Reported measurements

| compound | bond length [Å], measured |
|---|---|
| BiI3 (six equal bonds, for Bi-I) | 3.07 |
| Mg2SiO4 (Imma, beta (modified spinel), mean, M1 octahedron, for Mg-O) | 2.069 |
| Ti2Nb6Cl14O4 (mean within Nb6 cluster, for Nb-Nb) | 2.927 |
| TaO2 (P42/mnm, rutile, for Ta-O) | 2.02 |